composition, source, size of the valence band offset [eV]
"Si (with GaAs, Si's edge is higher)", lab-measured, 0.05
"InN (film, InN/GaN growth sequence, on c-plane sapphire, with GaN, InN's edge is higher)", lab-measured, 0.59
"ZnTe ((110) face, crystalline ZnTe on GaSb(110), with GaSb, GaSb's edge is higher)", lab-measured, 0.34
"SiC (3C, with SiO2, SiC's edge is higher)", lab-measured, 2.9
"GaSb ((110) face, amorphous Si on GaSb(110), staggered gaps, with Si, Si's edge is higher)", lab-measured, 0.05
"(Al0.65Ga0.35)2O3 (film, ALD Al2O3 on PLD film, type I, with Al2O3, (Al0.65Ga0.35)2O3's edge is higher)", lab-measured, 0.33
"Al2O3 (ZnO is Al-doped, with ZnO)", lab-measured, 0
"Si (thermal oxide film on silicon, with SiO2, Si's edge is higher)", lab-measured, 4.7
"ZrO2 ((001) face, face is that of the Si substrate, with Si)", lab-measured, 3.1
"SiO2 (amorphous, with Si)", lab-measured, 4.7
"ZnSe (zincblende, with GaAs, GaAs's edge is higher)", lab-measured, 1.2
"GaP ((110) face, amorphous or crystalline Si on GaP(110), with Si, Si's edge is higher)", lab-measured, 0.8